Values from experiment

When GdCr3S6 (orthorhombic) is measured, the unit cell is b = 10.95 Å. When MnS (F-43m, β, zinc blende, 298 K) is measured, the unit cell is a = 5.6 Å. When Ca4Sr(PO4)3F (P63, fluorcaphite) is measured, the unit cell is a = 9.48 Å, c = 7 Å. Researchers measured SiC (α, hexagonal) and found that its unit cell is a = 3.07 Å, c = 15.07 Å. When C (carbyne C VI) is measured, the unit cell is a = 9.23 Å, c = 12.24 Å. Researchers measured YbRu3B2 (P6/mmm, hexagonal CeCo3B2 type) and found that its unit cell is a = 5.46 Å. When CeO2 (Fm-3m, powder, fluorite) is measured, the unit cell is a = 5.4 Å. Researchers measured Rb2ZnSn2S6 (monoclinic, along a, 183 K) and found that its unit cell is a = 6.87 Å.